Values from experiment

- NaCl (at 10000 nm): reflectance (measured) 3.9 %
- Ag (at 540 nm): reflectance (measured) 93 %
- SiO2 (at 20000 nm, quartz, reststrahlen peak maximum, 298 K): reflectance (measured) 92 %
- InSb (at 826.6 nm, derived from measured dielectric function): reflectance (measured) 40.6 %
- UO2 (at 625 nm, uraninite, natural mineral, mean value, in air): reflectance (measured) 14 %
- TlFeS2 (at 400 nm, raguinite, R1, lower of the two polarised values): reflectance (measured) 23.7 %
- AgBi1.6Te2 (at 559 nm, volynskite): reflectance (measured) 54.3 %
- Cu2S (at 540 nm, chalcocite): reflectance (measured) 32 %
- Al (at 12398 nm): reflectance (measured) 98.89 %
- Cr (at 700 nm, polished metal): reflectance (measured) 56 %
- Ta (at 10000 nm, polished, near-normal incidence): reflectance (measured) 94.5 %
- PbCO3 (cerussite, visible light): reflectance (measured) 10 %
- Pd (natural mineral, in air): reflectance (measured) 70 %
- Al (film, at 650 nm, 500 A opaque film on glass): reflectance (measured) 90 %
- Pb5Sb8S17 (C2/c, at 400 nm, plagionite, R1, lower reflectance of anisotropic section): reflectance (measured) 33.6 %
- MnS (at 650 nm, alabandite): reflectance (measured) 21.9 %